The accepted value for the forbidden gap of Cd4SiS6 is around 2.75 eV.

Consider SiP2, which has a forbidden gap of 2.0 eV.

For URu2Si2, the forbidden gap is zero.

The forbidden gap of ZrSi is 0 eV, as it is metallic.